Reported measurements

compound	zone-centre TO phonon (measured) [THz]
CaO (Fm-3m, rock salt, 293 K)	8.8
PbTe	1
NbC (zone-centre optical mode, TO and LO not distinguished)	17
Ge	9.12
InP (298 K)	9.21
InP (cubic)	9.11